Experimental results

Task: give the experimental result for CaCO3 (calcite, 298 K).
Answer: standard entropy 93 J/(mol K)

Q: What standard entropy has been measured for PbSO4 (orthorhombic, 298 K)?
A: 149 J/(mol K).

Q: What standard entropy has been measured for Pr6O11 (α, cubic)?
A: 488 J/(mol K).

Q: What standard entropy has been measured for VCl3 (trigonal)?
A: 131 J/(mol K).

Task: give the experimental result for AgSCN (298 K).
Answer: standard entropy 131 J/(mol K)

Task: give the experimental result for Co(OH)2 (pink solid, 298 K).
Answer: standard entropy 79 J/(mol K)

Q: What standard entropy has been measured for Yb2O3 (298 K)?
A: 133 J/(mol K).

Task: give the experimental result for NH2OH (orthorhombic, 298 K).
Answer: standard entropy 67 J/(mol K)

Task: give the experimental result for TiO2 (P42/mnm, rutile, 298 K).
Answer: standard entropy 51 J/(mol K)

Q: What standard entropy has been measured for Re (P63/mmc, hcp, 298.15 K)?
A: 37 J/(mol K).

Q: What standard entropy has been measured for AgCl (298.15 K)?
A: 96 J/(mol K).

Q: What standard entropy has been measured for TeBr4 (298 K)?
A: 244 J/(mol K).

Q: What standard entropy has been measured for CuCl (298 K)?
A: 84 J/(mol K).

Q: What standard entropy has been measured for Te2O5 (298 K)?
A: 133 J/(mol K).

Task: give the experimental result for BaI2 (298 K).
Answer: standard entropy 165 J/(mol K)

Task: give the experimental result for ZnAl2O4 (cubic, 298 K).
Answer: standard entropy 87 J/(mol K)

Task: give the experimental result for NaCa2Mg4Al(Al2Si6O22)(OH)2 (pargasite, 298.15 K).
Answer: standard entropy 669 J/(mol K)

Q: What standard entropy has been measured for CaF2 (Fm-3m, fluorite, 298 K)?
A: 69 J/(mol K).

Q: What standard entropy has been measured for KCl (cubic)?
A: 82 J/(mol K).

Task: give the experimental result for TaB2 (hexagonal, 298 K).
Answer: standard entropy 46 J/(mol K)

Q: What standard entropy has been measured for MoBr2 (298 K)?
A: 142 J/(mol K).

Task: give the experimental result for KOH (α, 298.15 K).
Answer: standard entropy 79 J/(mol K)

Task: give the experimental result for As4O6 (monoclinic, 298.15 K).
Answer: standard entropy 234 J/(mol K)

Q: What standard entropy has been measured for K (298.15 K)?
A: 64 J/(mol K).

Q: What standard entropy has been measured for ZrC (cubic, 298 K)?
A: 33 J/(mol K).

Q: What standard entropy has been measured for CaBr2 (Pnnm, 298 K)?
A: 130 J/(mol K).

Task: give the experimental result for Ag2CrO4 (298 K).
Answer: standard entropy 218 J/(mol K)

Task: give the experimental result for Ba(N3)2(H2O).
Answer: standard entropy 188 J/(mol K)

Q: What standard entropy has been measured for AlSb (cubic, 298 K)?
A: 65 J/(mol K).

Task: give the experimental result for (ZrO2)0.8865(Y2O3)0.1135 (ceramic, cubic, assuming zero entropy at 0 K, 298.15 K).
Answer: standard entropy 57 J/(mol K)

Task: give the experimental result for SiO2 (amorphous, glass, 298 K).
Answer: standard entropy 47 J/(mol K)

Q: What standard entropy has been measured for MnBr2 (P-3m1, 298 K)?
A: 138 J/(mol K).